Laboratory data

## Kr (solid)
Lab-measured results
vacancy formation energy: 0.086 eV